Experimental results

UO3 (monoclinic) | lab-measured | monoclinic angle β 90.4 °
CoAs2 (monoclinic) | lab-measured | monoclinic angle β 90.45 °
Pu (β, high-temperature phase) | lab-measured | monoclinic angle β 92.13 °
K2(NpO2)3B10O16(OH)2(NO3)2 | lab-measured | monoclinic angle β 90.922 °
BaGa2Ge2O8 (feldspar) | lab-measured | monoclinic angle β 114.87 °
CaAl2SiO6 (diopside) | lab-measured | monoclinic angle β 106.12 °
CaY(CO3)2F (synchysite) | lab-measured | monoclinic angle β 102.45 °
Ba6Yb2Al4O15 (monoclinic) | lab-measured | monoclinic angle β 91.4 °
CoCsPO4 (tridymite-like, monoclinic) | lab-measured | monoclinic angle β 90.4 °
Ca4B4(BO4)(SiO4)3(OH)3(H2O) (bakerite) | lab-measured | monoclinic angle β 90.2 °
LiVP2O7 | lab-measured | monoclinic angle β 109.01 °
In5.00Sn6.13Pb1.87Sb10.12Bi2.88Se35 (monoclinic) | lab-measured | monoclinic angle β 105.71 °
CuK4(P3O9)2(H2O)4 | lab-measured | monoclinic angle β 96.51 °
BiVO4 (clinobisvanite (monoclinic scheelite type)) | lab-measured | monoclinic angle β 134.23 °
SnCl4 (SnBr4 type, monoclinic, 234 K) | lab-measured | monoclinic angle β 102.25 °
Li6Gd(BO3)3 | lab-measured | monoclinic angle β 105.37 °